Values from experiment

Measurements on LiF (fundamental F 2p valence exciton) yield an exciton binding energy of 1.6 eV.
Measurements on NaI yield an exciton binding energy of 0.28 eV.